| composition | unit cell, experimental |
|---|---|
| TaN (δ, fcc) | a = 4.34 Å |
| Nd1.5Gd0.5Fe16CoN2.9 (R-3m, powder, Th2Zn17 type, 298 K) | a = 8.93 Å, c = 12.42 Å |